- Si (standard enthalpy of atomisation, not 0 K, 298 K): cohesive energy (experimental) 450 kJ/mol
- Li (sublimation enthalpy at 298.15 K, 298 K): cohesive energy (experimental) 161 kJ/mol